Reported measurements

compound, source, Debye temperature [K]
CaF2, measured, 510
"FeS2 (cubic, for T near half the Debye temperature, calorimetric)", measured, 630
"NbC0.845 (partially ordered; acoustic modes only, half the atoms counted, calorimetric)", measured, 311
Mg2Ge, measured, 488
Cd3P2 (300 K), measured, 251
"Al55.0Li35.8Cu9.2 (icosahedral quasicrystal, calorimetric)", measured, 359
TbB6, measured, 690
CeB6, measured, 390
Mn (calorimetric), measured, 350
"NbN0.835 (prepared by powder nitridation, calorimetric)", measured, 331
"Pd (Fm-3m, fcc, low-temperature limit, calorimetric)", measured, 274
"Rb0.30MoO3 (blue bronze, calorimetric)", measured, 310
Ag, measured, 212
"V (bcc, low-temperature limit, recommended value, calorimetric)", measured, 385
"Pb (fcc, calorimetric, 298 K)", measured, 87
"Cr (at T about half the Debye temperature, calorimetric)", measured, 430
Be (295 K), measured, 920
"AlAs (F-43m, sphalerite)", measured, 400
"YBa2Cu3O7 (low-temperature limit, calorimetric)", measured, 430
Fe, measured, 360
"C (Fd-3m, diamond, calorimetric, 300 K)", measured, 1850
Nd (approximate value), measured, 145
"NF3 (solid, calorimetric)", measured, 121
"Co (from liquid-helium-range heat capacity, calorimetric)", measured, 445
"Ni (Debye fit near T/theta = 0.3, calorimetric)", measured, 440
"Nd (α, elastic)", measured, 147
"Pd (bulk value, listed beside LEED surface values)", measured, 273
"CdTe (F-43m, sphalerite, 0 K)", measured, 164
"Ta (from specific heat at T near half the Debye temperature, calorimetric)", measured, 230
"RbI (Fm-3m, NaCl structure, elastic, 298 K)", measured, 108
Tl (moderate-temperature value), measured, 96
InAs (273 K), measured, 280